Reported measurements

According to lab measurements, YBa2Cu3O7 (onset, nominal oxygen content) has a superconducting temperature of 91 K. In the laboratory, Tl1.604Ba2CuO6 (I4/mmm, tetragonal Tl-2201, oxygen content 6+delta; quenched from 840 C) shows a superconducting temperature of 70 K. According to lab measurements, BiSr0.88Ca0.91Cu1.4O4.2 (ceramic, Bi-2223, triple CuO2 layer, phase in multiphase sintered specimen, EPMA composition) has a superconducting temperature of 110 K. In the laboratory, YBa2Cu3O6.93 (Y123, defect perovskite, approximate value, near-optimal oxygen content) shows a superconducting temperature of 90 K. In the laboratory, LaBaCaCu3O7 (tetragonal, maximum reported Tc) shows a superconducting temperature of 80 K. According to lab measurements, NbB has a superconducting temperature of 8.2 K. According to lab measurements, Pr2Ba4Cu7O14.28 (polycrystal, onset, vacuum-reduced 72 h, oxygen content approximate) has a superconducting temperature of 26 K. In the laboratory, YBa2Cu3O7 (film, mixed (103)/(110) film on SrTiO3(110), grown at 650 C) shows a superconducting temperature of 83 K. According to lab measurements, GdBa2Cu3O7 (nominal O7-δ) has a superconducting temperature of 94 K. In the laboratory, PbMo6S8 shows a superconducting temperature of 15.3 K. According to lab measurements, SmBa2Cu3O7 has a superconducting temperature of 87.7 K. According to lab measurements, Ba(Fe0.961Rh0.039)2As2 has a superconducting temperature of 14 K. In the laboratory, Ta shows a superconducting temperature of 4.3 K. According to lab measurements, Bi2.2Sr2Ca0.8Cu2O8 (Fmmm, orthorhombic, approximate) has a superconducting temperature of 84 K. According to lab measurements, Bi2La0.25Pr0.25Ca2.5Cu2O8 (ceramic, 2212, zero-resistance endpoint, sintered in O2, oxygen content not determined) has a superconducting temperature of 45 K. In the laboratory, YBa2Cu3O6.45 shows a superconducting temperature of 35 K. In the laboratory, La1.85Sr0.15CuO4 (polycrystal, K2NiF4 type, nominal Sr content, maximum Tc of the series) shows a superconducting temperature of 39 K. In the laboratory, Tl0.5Bi0.15Sr2Ca0.85Cr0.15Cu2O7 (film, 1212, zero resistance, epitaxial on LaAlO3, approximate Tl and Bi content) shows a superconducting temperature of 96.5 K. According to lab measurements, NbC0.83 (Nb6C5 superstructure, ordered) has a superconducting temperature of 8.3 K. In the laboratory, Zn shows a superconducting temperature of 0.8 K. In the laboratory, Ba(Fe0.93Co0.07)2As2 shows a superconducting temperature of 21 K. In the laboratory, MoN (Fm-3m, film, B1, rf-sputtered, N-defective) shows a superconducting temperature of 11.5 K. According to lab measurements, Ir0.70Y0.30 (Fd-3m, C15) has a superconducting temperature of 2.16 K. According to lab measurements, La1.92Ba0.08CuO4 has a superconducting temperature of 29 K.